Ni (293 K) | experimental | resistivity 7.47 μΩ cm
Cu (conductivity, annealed wire) | experimental | resistivity 1.72 μΩ cm